Laboratory data

formula	zone-centre TO phonon (experimental) [cm⁻¹]
Si (TO and LO degenerate at zone centre, 305 K)	519